[experimental] Cr0.93Fe0.07Sb2: Néel temperature = 246 K
[experimental] MnS (α): Néel temperature = 151 K
[experimental] Yb2O3: Néel temperature = 2.5 K
[experimental] MnSe: Néel temperature = 135 K
[experimental] Sm (α-rhombohedral, cubic sites order): Néel temperature = 13.8 K
[experimental] Cu2CoGeS4: Néel temperature = 25 K
[experimental] K2NiF4 (I4/mmm, K2NiF4 type): Néel temperature = 97.1 K
[experimental] NpC (Fm-3m, NaCl type, antiferromagnetic above the ferromagnetic phase): Néel temperature = 310 K
[experimental] HoCo2Ge2 (I4/mmm): Néel temperature = 8 K
[experimental] EuCr0.5Fe0.5O3: Néel temperature = 234 K
[experimental] Cr (approximate, from susceptibility anomaly): Néel temperature = 312 K
[experimental] Fe0.870O (wüstite, quenched, nonstoichiometric): Néel temperature = 198 K
[experimental] DyFeO3 (Pnma, orthorhombic Pbnm perovskite, ordering of Dy spins only, approximate, for Dy): Néel temperature = 4 K
[experimental] MnF2 (tetragonal): Néel temperature = 67.3 K
[experimental] Tm0.149Y0.851 (uncertainty 8 K): Néel temperature = 20 K
[experimental] TbAg2In (Fm-3m, L2_1 (Heusler)): Néel temperature = 8.3 K